Experimental results

[experimental] SiC (α-II (hexagonal), from dispersion fit to infrared reflectance): static permittivity = 10
[experimental] Al2SiO5 (Pnma, sillimanite, at 1 MHz): static permittivity = 11
[experimental] Pb0.86La0.14(Zr0.30Ti0.70)0.965O3 (ceramic): static permittivity = 1025
[experimental] Ba(Zn0.25Ti0.25Ta0.5)O3 (ceramic, at 7.4 GHz): static permittivity = 39.6
[experimental] Bi4Ti3O12 (298 K): static permittivity = 180
[experimental] HgTe: static permittivity = 20.1
[experimental] La0.48Ca0.52Co0.24Ti0.76O3 (ceramic, at 7.8 GHz): static permittivity = 45
[experimental] KBr (Fm-3m, NaCl structure, 500 Hz to 20 MHz, 300 K): static permittivity = 4.92
[experimental] MoO3 (298 K): static permittivity = 35
[experimental] MgAl2O4 (Fd-3m, spinel): static permittivity = 8.6
[experimental] ZnO: static permittivity = 8.14
[experimental] Ba(Mg0.33Ta0.53Ti0.067W0.067)O3 (ceramic, microwave dielectric ceramic): static permittivity = 23.6
[experimental] Na2O (at 450 MHz): static permittivity = 15
[experimental] ZnO (bulk value): static permittivity = 8.66
[experimental] La4Ti9O24 (ceramic, at 8.1 GHz): static permittivity = 37
[experimental] Ba4(Sm0.85Bi0.15)9.333Ti18O54 (ceramic, microwave frequency): static permittivity = 88.9
[experimental] ZrTiO4 (ceramic): static permittivity = 39
[experimental] (Pb0.94Sr0.06)(Ti0.47Zr0.53)O3 (ceramic, poled, perpendicular to poling axis, constant stress): static permittivity = 1475
[experimental] Na0.47Bi0.47Ba0.06TiO3 (film, approximate, 100 Hz-1 MHz, porous film grown at 650 C on Pt/TiO2/SiO2/Si, 298 K): static permittivity = 1000
[experimental] Bi0.98Sr0.02Fe0.98Mn0.02O3 (film, distorted rhombohedral perovskite, at 100 kHz, annealed at 500 C): static permittivity = 191
[experimental] Ba0.95Sr0.05Y0.5Ta0.5O3 (ceramic, microwave frequency): static permittivity = 33
[experimental] CaTiO3 (film, fully crystalline thin film in capacitor, approximate): static permittivity = 105
[experimental] Ba0.95Bi0.025K0.025TiO3 (ceramic, doped with 0.1 wt% Mn): static permittivity = 779
[experimental] BaTiO3 (tetragonal, [111]-poled multidomain, 8 um domains, constant stress, along [111], 298 K): static permittivity = 2238
[experimental] Si (approximate typical value): static permittivity = 12
[experimental] Al2O3 (R-3c, ceramic, corundum, at 1 MHz, 99.7 wt% alumina, commercial substrate): static permittivity = 10.5
[experimental] Bi4Ti2.975W0.025O12.025 (at 1 kHz, with 0.2 wt% Cr2O3 added): static permittivity = 178
[experimental] Al2O3 (sapphire, in the basal plane): static permittivity = 9.4
[experimental] Al2O3 (ceramic, microwave frequency, sintered 1550 C for 5 h): static permittivity = 10
[experimental] S (along b, 298 K): static permittivity = 3.97
[experimental] SiO2 (amorphous, quartz glass, approximate value): static permittivity = 4
[experimental] Na0.02Ca0.98Al1.98Si2.02O8 (plagioclase (anorthite), radio frequency): static permittivity = 7.14